[lab-measured] GdCuAl (P-62m, ZrNiAl type): unit cell = a = 7.08 Å, c = 4.07 Å
[lab-measured] Sn2Co3S1.2Se0.8 (rhombohedral): unit cell = a = 5.4 Å, c = 13.44 Å
[lab-measured] EuSO4 (powder): unit cell = b = 5.33 Å
[lab-measured] LiGaO2: unit cell = a = 5.4 Å, b = 6.37 Å, c = 5.01 Å
[lab-measured] TiO (Fm-3m, NaCl type, about 15% of both Ti and O sites vacant): unit cell = a = 4.18 Å
[lab-measured] Mo3Si (Pm-3n, A15): unit cell = a = 4.9 Å
[lab-measured] Fe3Al (cubic, CaF2-related): unit cell = a = 5.78 Å
[lab-measured] Fe (powder): unit cell = a = 2.87 Å
[lab-measured] Pb31Cu24Cl62(OH)48 (I4/mmm, pseudoboleite): unit cell = a = 15.24 Å, c = 30.74 Å
[lab-measured] BaZnSnS4 (orthorhombic): unit cell = a = 21.4 Å, b = 21.86 Å, c = 12.71 Å
[lab-measured] SiO2 (high tridymite, 473 K): unit cell = a = 5.06 Å, c = 8.25 Å
[lab-measured] Mg0.33Mn0.67F2 (P42/mnm, rutile): unit cell = a = 4.77 Å, c = 3.21 Å
[lab-measured] Sb2O3 (Fd-3m, senarmontite (cubic)): unit cell = a = 11.1 Å
[lab-measured] Bi2Sr2CaCu2O8 (O2-annealed): unit cell = a = 5.41 Å, b = 5.41 Å, c = 30.81 Å
[lab-measured] TmFe2H4.3 (powder): unit cell = a = 7.84 Å
[lab-measured] Hf (Im-3m, bcc (A2), high-temperature phase, above 2013 K): unit cell = a = 3.61 Å